Reported measurements

- KMg3(AlSi3O10)(OH)2 (phlogopite, specific gravity of mineral): density (lab-measured) 2.9 g/cm³
- Gd2Co17: density (lab-measured) 8.9 g/cm³
- Ni0.78Cr0.22 (annealed, 80 wt% Ni 20 wt% Cr): density (lab-measured) 8.4 g/cm³
- MnO (Fm-3m, halite structure, calculated from X-ray cell): density (lab-measured) 5.4 g/cm³
- Al (listed as specific gravity): density (lab-measured) 2.7 g/cm³
- Pt (specific gravity relative to water): density (lab-measured) 21 g/cm³
- C (graphite, whisker, 293 K): density (lab-measured) 2.2 g/cm³
- LiVO3 (monoclinic): density (lab-measured) 3 g/cm³